Values from experiment

TaC (fcc, pyrolytic deposit) | measured | resistivity 30 μΩ cm
Sr (Fm-3m, fcc, 300 K) | measured | resistivity 13.5 μΩ cm
Cu (fcc, conductivity, maximum for Cu-ETP-1 or Cu-OF-1 grade, 293 K) | measured | resistivity 1.707 μΩ cm
K (300 K) | measured | resistivity 7.49 μΩ cm